| formula | cohesive energy [kcal/mol], measured |
|---|---|
| Pb (Fm-3m, fcc, sublimation enthalpy at 298 K, 298 K) | 46.39 |
| V (heat of atomization at 298 K, 298 K) | 122.5 |
| AgCl (six-coordinate structure) | 127 |
| Pd (enthalpy of atomization (sublimation)) | 93 |